Reported measurements

[experimental] Ge (cubic): unit cell = a = 5.66 Å
[experimental] LiNi0.5Mn0.5O2 (LiFeO2 type): unit cell = a = 4.137 Å
[experimental] Fe60Al12Si28 (Pm-3m, B2, annealed, ordered, 298 K): unit cell = a = 2.82 Å
[experimental] Ba(Rh0.5Nb0.5)O3 (perovskite): unit cell = a = 8.17 Å